Measurements on LiNbO3 (at 1500 nm, in the basal plane) yield a refractive index of 2.2.

Measurements on BaAl2Si2O8 (at 589 nm, paracelsian, natural mineral, 92 mol% BaAl2Si2O8, greatest principal value) yield a refractive index of 1.5869.

By experiment, one obtains for SiO2 (quartz, mean over polarisations) a refractive index of 1.55.

Measurements on BaBe2Si2O7 (Pna21, at 589 nm, barylite, natural, Langban, least principal value) yield a refractive index of 1.691.